Measured properties

| compound | unit cell, lab-measured |
|---|---|
| Hg4N2(SO4) (F-43m, gianellaite) | a = 9.52 Å |
| Mn23C4B2 (Fm-3m, Cr23C6 type, approximate C:B ratio) | a = 10.65 Å |
| UMn2 (Fd-3m, C15) | a = 7.16 Å |
| Co (Fm-3m, fcc, 291 K) | a = 3.54 Å |
| Y3NbO7 (pyrochlore-type cell, probably defect fluorite structure) | a = 10.49 Å |
| Rb3As (P63/mmc, Na3As type) | a = 6.05 Å, c = 10.73 Å |
| Li3Fe2(PO4)3 (γ, high-temperature phase, Pcan setting) | a = 8.59 Å, b = 12.13 Å, c = 8.64 Å |
| ZnAu3 (R2, oC32) | a = 5.58 Å, b = 5.59 Å, c = 16.65 Å |